Reported measurements

composition & method & density [g/cm³] \\
\hline
As (Cmce, arsenolamprite, calculated from X-ray cell) & experiment & 5.577 \\